composition & method & unit cell \\
\hline
La0.92Sr0.08Ga0.92Ti0.08O3 (R-3c, powder, rhombohedral perovskite, R-3c, 303 K) & experiment & a = 5.52 Å, c = 13.37 Å \\